Table 8. Gap of some solids
Material	E_g (eV)
Ba2SnS3F2	3.21
CsSbS6	2.25